Measured properties

FeS2 (Pa-3, pyrite, for Fe, 300 K) | lab-measured | quadrupole splitting 0.61 mm/s
FeSn2 (I4/mcm, CuAl2 type, for Sn) | lab-measured | quadrupole splitting 0.85 mm/s